Laboratory data

By experiment, one obtains for TaC (face centered cubic, 1923 K) a Young's modulus of 455 GPa.
Measurements on SiC (CVD material, indicative value, 298 K) yield a Young's modulus of 465 GPa.